Laboratory data

According to lab measurements, Nd (enthalpy of atomisation at 298 K, 298 K) has a cohesive energy of 78.3 kcal/mol. According to lab measurements, PbF2 has a cohesive energy of 244.2 kcal/mol. According to lab measurements, TlCl (Pm-3m, CsCl type) has a cohesive energy of 121.7 kcal/mol. According to lab measurements, W (298 K) has a cohesive energy of 205.5 kcal/mol.